Reported measurements

Q: What unit cell has been measured for OsAsS (arsenopyrite type, 298 K)?
A: b = 5.92 Å.